Experimental results

NbCl5 by measurement -> heat of fusion 35.5 kJ/mol
P (P4, form III) by measurement -> heat of fusion 0.657 kJ/mol
FeI2 (P-3m1, C6) by measurement -> heat of fusion 44.8 kJ/mol
Re by measurement -> heat of fusion 33.5 kJ/mol
Pt by measurement -> heat of fusion 22.3 kJ/mol
HNO3(H2O) (solid) by measurement -> heat of fusion 17.5 kJ/mol
Ca3B2O6 by measurement -> heat of fusion 148.4 kJ/mol
Ag (fcc) by measurement -> heat of fusion 11.3 kJ/mol
Tl4PbTe3 by measurement -> heat of fusion 81 kJ/mol
H2S by measurement -> heat of fusion 2.3781 kJ/mol
Co (Fm-3m, α (fcc)) by measurement -> heat of fusion 16.2 kJ/mol
Rb (Im-3m, bcc) by measurement -> heat of fusion 2.1924 kJ/mol
GeBr4 by measurement -> heat of fusion 12.14 kJ/mol
BeO by measurement -> heat of fusion 81 kJ/mol
Pb (fcc) by measurement -> heat of fusion 4.77 kJ/mol
Na2S by measurement -> heat of fusion 20.92 kJ/mol
Zn (hcp) by measurement -> heat of fusion 7.32 kJ/mol
Cd (hexagonal) by measurement -> heat of fusion 6.2 kJ/mol
AsF5 by measurement -> heat of fusion 11.5 kJ/mol
LiF (1121.3 K) by measurement -> heat of fusion 27.08 kJ/mol
BaO by measurement -> heat of fusion 57.77 kJ/mol
YI3 by measurement -> heat of fusion 50.2 kJ/mol
Zn by measurement -> heat of fusion 7.364 kJ/mol
Ar (solid) by measurement -> heat of fusion 1.18 kJ/mol
InBr by measurement -> heat of fusion 24 kJ/mol
K2Cr2O7 by measurement -> heat of fusion 37 kJ/mol
InI by measurement -> heat of fusion 22 kJ/mol
K2Cr2O7 by measurement -> heat of fusion 36.7 kJ/mol
Bi by measurement -> heat of fusion 11.05 kJ/mol
TeO2 by measurement -> heat of fusion 29.06 kJ/mol
Sr(OH)2 (tetragonal) by measurement -> heat of fusion 22.97 kJ/mol
CO (solid) by measurement -> heat of fusion 0.833 kJ/mol